| Crystal | E_g (eV) |
|---|---|
| ErMo6S8 | 0 |
| dibismuth trimolybdenum dodecaoxide (Bi2Mo3O12) | 2.88 |